In the laboratory, Fe (α, minimum over crystal directions) shows a Young's modulus of 125 GPa.
According to lab measurements, SiC (ceramic, pressure sintered) has a Young's modulus of 410 GPa.
In the laboratory, Cu (whisker, along its axis) shows a Young's modulus of 124 GPa.
In the laboratory, TiC (ceramic, 298 K) shows a Young's modulus of 379 GPa.
In the laboratory, SiC (ceramic, beta, sintered) shows a Young's modulus of 410 GPa.
According to lab measurements, SnS has a Young's modulus of 39.6 GPa.
In the laboratory, Ag (bulk reference value, conventional grain size) shows a Young's modulus of 80 GPa.
In the laboratory, SiC (F-43m, 3C) shows a Young's modulus of 410 GPa.
According to lab measurements, Al2O3 (α) has a Young's modulus of 400 GPa.
According to lab measurements, Ti0.61Nb0.39 (polycrystal, β, annealed 800 C, water quenched) has a Young's modulus of 78 GPa.
In the laboratory, SiC (platelets, representative value) shows a Young's modulus of 480 GPa.
According to lab measurements, Si (nanowire about 20 nm, stated equal to bulk, along [110]) has a Young's modulus of 169 GPa.